Laboratory data

In the laboratory, SiC (300 K) shows a hole mobility of 75 cm²/(V s).
In the laboratory, SiC (P63mc, 2.9e+15 carriers per cm³, 6H, p-type, boron-doped, before irradiation, 298 K) shows a hole mobility of 30 cm²/(V s).